Reported measurements

Experiment gives SiO2 (amorphous) a static permittivity of 3.82.
Experiments find that CaTi0.34Mg0.22Nb0.44O3 (ceramic, microwave frequency) has a static permittivity of 48.